Reported measurements

As measured, CsNiCl3 is found to have a Néel temperature of 4.8 K.
As measured, Fe2PO5 (I41/amd, β, filled lipscombite structure) is found to have a Néel temperature of 408 K.
As measured, UIrGe (Pnma, powder, TiNiSi type) is found to have a Néel temperature of 16 K.
CoCl2(H2O)6 (zero field) was studied experimentally, and its Néel temperature equals 2.3 K.